Experimental results

| composition | thermal conductivity [W/(m K)], measured |
|---|---|
| Ga (orthorhombic, 298 K) | 33 |